Task: give the experimental result for Bi0.4725Na0.4725Ba0.055TiO3 (ceramic, 001-textured 94%, SrTiO3 template).
Answer: piezoelectric coefficient d33 200 pC/N

Task: give the experimental result for K0.5Na0.5NbO3 (ceramic, perovskite, hot pressed, 298 K).
Answer: piezoelectric coefficient d33 127 pC/N

Task: give the experimental result for BaTiO3 (film, perovskite, effective out-of-plane value, saturated, (111)-textured film on Au-buffered Metglas, along [111]).
Answer: piezoelectric coefficient d33 11 pC/N

Q: What piezoelectric coefficient d33 has been measured for Ag3AsS3 (R3c, proustite)?
A: 30 pC/N.

Task: give the experimental result for PbNb2O6 (ceramic, poled, 298 K).
Answer: piezoelectric coefficient d33 85 pC/N

Q: What piezoelectric coefficient d33 has been measured for PbMg0.2233Nb0.4467Ti0.33O3 (ceramic, poled, near morphotropic phase boundary)?
A: 690 pC/N.

Q: What piezoelectric coefficient d33 has been measured for La2Ti2O7 (ceramic, perovskite layer)?
A: 2.6 pC/N.

Task: give the experimental result for K0.95Li0.05Ta0.61Nb0.39O3 (tetragonal perovskite, near the cubic-tetragonal phase boundary).
Answer: piezoelectric coefficient d33 431 pC/N